The valence and conduction bands of Hg3Te2Br2 are separated by 2.7 eV. Mercury chromium selenide ($E_g$ = 0.84 eV) is a semiconductor. How wide is the band gap in K2Hg3Ge2S8? It's 2.7 eV. For Hg5Tl7, the band gap is zero. Hg3S2I2 is a semiconductor whose band gap is approximately 2.25 eV. The valence and conduction bands of HgIn2Te4 are separated by around 0.86 eV.